Laboratory data

[lab-measured] Nb0.505Zr0.485Mo0.010 (Im-3m, polycrystal, bcc β solid solution, quenched, nominal composition): superconducting temperature = 9.8 K
[lab-measured] CeCu2Si2 (I4/mmm, ThCr2Si2 type): superconducting temperature = 0.72 K
[lab-measured] V3Si (residual resistivity ratio 8): superconducting temperature = 16.1 K
[lab-measured] Nb3Ge: superconducting temperature = 22 K
[lab-measured] La1.8Ba0.2CuO4 (I4/mmm, K2NiF4 type): superconducting temperature = 35 K
[lab-measured] Bi2Sr2CaCu2O8 (Bi-2212, onset, annealed in oxidizing conditions): superconducting temperature = 72 K
[lab-measured] LaO0.89F0.11FeAs: superconducting temperature = 32 K
[lab-measured] HgBa2Ca2Cu3O8 (fluorine-treated, slight oxygen excess): superconducting temperature = 138 K
[lab-measured] C60Rb2Cs (fcc): superconducting temperature = 31 K
[lab-measured] Fe(Te0.8S0.2) (11): superconducting temperature = 10 K
[lab-measured] NbSe2: superconducting temperature = 7.1 K
[lab-measured] PbTl0.17: superconducting temperature = 6.73 K
[lab-measured] V0.5Ta0.5 (approximate, solid solution, minimum of Tc-composition curve): superconducting temperature = 2.5 K
[lab-measured] Nb3Sn: superconducting temperature = 17 K
[lab-measured] DyBa2Cu3O7 (oxygen content 7-δ): superconducting temperature = 93.9 K
[lab-measured] Mo2N (cubic, onset, approximate): superconducting temperature = 7.8 K
[lab-measured] Mo0.274Re0.253Ru0.335Pd0.051Pt0.087 (hcp): superconducting temperature = 4.91 K
[lab-measured] HoBa2Cu3O7 (oxygen deficient (O7-x)): superconducting temperature = 96 K
[lab-measured] Rb0.27WO3 (onset, approximate): superconducting temperature = 1.9 K
[lab-measured] Ir0.5Te0.5: superconducting temperature = 3 K
[lab-measured] V3Au (Pm-3n, A15): superconducting temperature = 3 K
[lab-measured] Ir5La: superconducting temperature = 2.13 K
[lab-measured] Zr0.6Lu0.4P1.25Se0.75 (P4/nmm, polycrystal, PbFCl type, onset, nominal composition, impurity phases present): superconducting temperature = 7.2 K
[lab-measured] SnTa3 (Pm-3n, A15, highly ordered): superconducting temperature = 8.35 K